{"formula": "SiO2 (amorphous, glassy, approximate value)", "source": "experimental", "band gap [eV]": 9.0}
{"formula": "K11Cu32Sn12S48(H2O)4 (cubic)", "source": "experimental", "band gap [eV]": 1.9}
{"formula": "GaAs (direct)", "source": "experimental", "band gap [eV]": 1.5}
{"formula": "ZnS (cubic, 298 K)", "source": "experimental", "band gap [eV]": 3.7}
{"formula": "In0.65Ga0.35Sb", "source": "experimental", "band gap [eV]": 0.2}
{"formula": "Ga0.90Al0.10As (300 K)", "source": "experimental", "band gap [eV]": 1.6}
{"formula": "Bi2Ti2O7", "source": "experimental", "band gap [eV]": 3.0}
{"formula": "CdSe (direct, low temperature)", "source": "experimental", "band gap [eV]": 1.8}
{"formula": "ZnS (P63mc, 4H)", "source": "experimental", "band gap [eV]": 3.9}
{"formula": "C (Fd-3m, diamond, indirect, 300 K)", "source": "experimental", "band gap [eV]": 5.3}
{"formula": "CuInSe2 (n-type)", "source": "experimental", "band gap [eV]": 1.0}
{"formula": "CdTe (direct)", "source": "experimental", "band gap [eV]": 1.4}